Q: What unit cell has been measured for LaI3 (orthorhombic)?
A: a = 4.37 Å, b = 14.01 Å, c = 10.04 Å.

Task: give the experimental result for KTb(CrO4)2.
Answer: unit cell a = 13.804 Å, b = 5.735 Å, c = 9.029 Å

Task: give the experimental result for Ca54Si16Al2MgO90 (M3).
Answer: unit cell a = 33.08 Å, b = 7.07 Å, c = 18.56 Å

Q: What unit cell has been measured for Li0.99Ni1.01O2 (R-3m, powder, α-NaFeO2 type)?
A: a = 2.884 Å, c = 14.21 Å.

Task: give the experimental result for CdSe0.63Te0.37 (P63mc, powder, wurtzite).
Answer: unit cell a = 4.42 Å, c = 7.2 Å

Q: What unit cell has been measured for Al2Gd (Fd-3m, Cu2Mg type)?
A: a = 7.906 Å.

Task: give the experimental result for K2BaCo(NO2)6 (Fm-3).
Answer: unit cell a = 10.653 Å

Task: give the experimental result for HoCo12B6 (R-3m, SrNi12B6 type, 200 K).
Answer: unit cell a = 9.41 Å, c = 7.414 Å

Task: give the experimental result for Ni50Mn25Ga22Fe3 (Fm-3m, polycrystal, L2_1 austenite, as-spun fibre, nominal composition, 298 K).
Answer: unit cell a = 5.826 Å

Task: give the experimental result for FeP (MnP type (B31)).
Answer: unit cell a = 5.78 Å, b = 5.18 Å, c = 3.09 Å

Task: give the experimental result for Ag (Fm-3m, fcc, 298 K).
Answer: unit cell a = 4.086 Å

Task: give the experimental result for LaCoO2.94 (powder, hexagonal cell, Co oxidation state 2.88).
Answer: unit cell a = 5.443 Å, c = 13.091 Å